Reported measurements

Experiments find that TaCl5 (298 K) has a formation enthalpy of -859.8 kJ/mol.